Values from experiment

Task: give the experimental result for Mo0.618Ta0.382 (300 K).
Answer: Vickers hardness 422 kgf/mm²

Q: What Vickers hardness has been measured for Tl2S (R-3, carlinite, 50 g load)?
A: 23.5 kgf/mm².

Task: give the experimental result for Fe39Ni39Mo2Si12B8 (amorphous, approximate value, HV 10).
Answer: Vickers hardness 1000 kgf/mm²

Task: give the experimental result for Zn (film, electrodeposited coating, typical value).
Answer: Vickers hardness 80 kgf/mm²

Q: What Vickers hardness has been measured for ZrRh3 (74.85 at% Rh, annealed 7 h at 1000 C, 298 K)?
A: 225 kgf/mm².

Task: give the experimental result for Cu5FeS4 (polycrystal, bornite, orthorhombic, ball milled and hot pressed).
Answer: Vickers hardness 167 kgf/mm²

Task: give the experimental result for Au0.899Pt0.101 (soft condition).
Answer: Vickers hardness 45 kgf/mm²

Task: give the experimental result for Fe3C.
Answer: Vickers hardness 840 kgf/mm²

Q: What Vickers hardness has been measured for Rh (polycrystal, annealed at 1200 C)?
A: 122 kgf/mm².

Task: give the experimental result for Ag3Sb (dyscrasite, natural mineral, mean).
Answer: Vickers hardness 167 kgf/mm²

Task: give the experimental result for ZnSnSb2 (chalcopyrite, microhardness, load 0.2-0.5 N).
Answer: Vickers hardness 250 kgf/mm²

Task: give the experimental result for Mo2C (ε-Fe3N type).
Answer: Vickers hardness 1480 kgf/mm²

Task: give the experimental result for KBr (Fm-3m, NaCl-type).
Answer: Vickers hardness 11 kgf/mm²

Task: give the experimental result for Pt0.949Ir0.051 (annealed, composition converted from wt%, 273.15 K).
Answer: Vickers hardness 90 kgf/mm²

Task: give the experimental result for SiC (approximate).
Answer: Vickers hardness 3200 kgf/mm²

Q: What Vickers hardness has been measured for Ca5(PO4)3OH (ceramic, hydroxyapatite, sintered, 200 g load)?
A: 500 kgf/mm².